Measured properties

Si (for Zn, 1573 K) by measurement -> solid solubility 5.5e+16 per cm³
Si (for Bi, 1373 K) by measurement -> solid solubility 1.5e+17 per cm³
Ge (maximum, for Al) by measurement -> solid solubility 4e+20 per cm³
Si (approximate solid-solubility limit, for P) by measurement -> solid solubility 8e+20 per cm³
SiC (film, (000-1) face, epitaxial growth on (000-1) face, for Al, 2573 K) by measurement -> solid solubility 7e+20 per cm³
SiC (for Be, 2573 K) by measurement -> solid solubility 5e+19 per cm³
SiC (solubility limit, for Sb) by measurement -> solid solubility 8e+15 per cm³
Si (for Er, 1173 K) by measurement -> solid solubility 3e+16 per cm³
SiC ((0001) face, for B, 2073 K) by measurement -> solid solubility 2e+19 per cm³
SiC (grown in excess N2 at 35 atm gauge, for N, 2723 K) by measurement -> solid solubility 2.6e+20 per cm³
SiC (maximum, doped during sublimation growth, for B) by measurement -> solid solubility 2.5e+20 per cm³
Si (maximum, for Zn, 1598 K) by measurement -> solid solubility 6e+16 per cm³